Reported measurements

According to lab measurements, GaAs (F-43m) has a density of 5.34 g/cm³.
In the laboratory, Ca48Mg16Al3(BO3)15(CO3)18(SiO4)12Cl2(OH)6(H2O)3 (harkerite) shows a density of 2.96 g/cm³.
In the laboratory, CaMgSi2O6 (diopside, specific gravity) shows a density of 3.28 g/cm³.
In the laboratory, PtAs2 (sperrylite) shows a density of 10.5 g/cm³.
In the laboratory, Eu3B3N6 (trigonal, X-ray density) shows a density of 6.79 g/cm³.
According to lab measurements, Ag2Pb2Pd9S4 (tetragonal, calculated from X-ray cell) has a density of 9.81 g/cm³.
In the laboratory, Kr (solid, 4 K) shows a density of 3.09 g/cm³.
In the laboratory, Cu2S (chalcocite, given as specific gravity) shows a density of 5.7 g/cm³.
According to lab measurements, CuSiO3(H2O) (dioptase) has a density of 3.3 g/cm³.
In the laboratory, BaBr2 (Eu-doped) shows a density of 4.78 g/cm³.
In the laboratory, AlPb2(PO4)(VO4)(OH) (bushmakinite, calculated from X-ray cell) shows a density of 6.21 g/cm³.
In the laboratory, B2O3 (amorphous, 293 K) shows a density of 1.84 g/cm³.
According to lab measurements, Ca14Nb2(Si2O7)4O6F2 (Pc, niocalite, measured specific gravity, natural crystal) has a density of 3.32 g/cm³.
According to lab measurements, NaCaB5O9(H2O)8 (ulexite, artificial material) has a density of 1.9555 g/cm³.
According to lab measurements, NaCaB5O9(H2O)8 (P-1, ulexite, 293 K) has a density of 1.96 g/cm³.
In the laboratory, Cu3TmSe3 (trigonal, Cu2Gd2/3Se2 type) shows a density of 7.12 g/cm³.
According to lab measurements, UAl2 (fcc) has a density of 8.14 g/cm³.
In the laboratory, LiReO4(H2O)2 shows a density of 3.69 g/cm³.
In the laboratory, Ag2BrNO3 (Pnma) shows a density of 5.2 g/cm³.
According to lab measurements, ZrB2 (theoretical density) has a density of 6.085 g/cm³.
According to lab measurements, Tb (Cmcm, α', orthorhombic, α'Dy type, low-temperature phase, below room temperature) has a density of 8.219 g/cm³.
In the laboratory, Zn4Si2O7(OH)2(H2O) (hemimorphite, from specific gravity) shows a density of 3.47 g/cm³.
In the laboratory, Dy1.2Fe4Si9.8 (X-ray density, 533 K) shows a density of 5.518 g/cm³.
In the laboratory, PbAgSbS3 (P21/c, freieslebenite, calculated from X-ray cell) shows a density of 6.22 g/cm³.